- Sm (γ bcc): melting point (measured) 1074 °C
- KBr: melting point (measured) 723 °C
- Ag (in reducing atmosphere): melting point (measured) 962 °C
- Y3Al5O12 (Ia-3d, garnet, doped with 1 at.% Nd): melting point (measured) 1970 °C
- Li2O: melting point (measured) 1432 °C
- TeBr4 (approximate): melting point (measured) 380 °C
- AgNO3: melting point (measured) 209.7 °C
- Cs2SO4: melting point (measured) 1010 °C
- SnI2: melting point (measured) 330 °C
- Cu2Se: melting point (measured) 1148 °C
- ThS (in hydrogen): melting point (measured) 2340 °C
- K2Ge4O9: melting point (measured) 1038 °C
- SeOCl2: melting point (measured) 8.5 °C
- MgSiO3 (incongruent, approximate): melting point (measured) 1557 °C
- AgBr: melting point (measured) 434 °C
- Ga2Sn2S5 (orthorhombic): melting point (measured) 684 °C
- ReSi1.75 (congruent, approximate): melting point (measured) 1940 °C
- VN (cubic): melting point (measured) 2050 °C
- MgO (cubic): melting point (measured) 2826 °C
- Zr2Be17 (hexagonal): melting point (measured) 1983 °C
- NbCl5: melting point (measured) 209 °C
- GeS (incongruent, peritectic): melting point (measured) 650 °C
- RuO4: melting point (measured) 25.5 °C
- HgBr2: melting point (measured) 238.5 °C